BaNi2As2 is a metal (E_g = 0 eV).

Ni3Al has no band gap: it is a metal.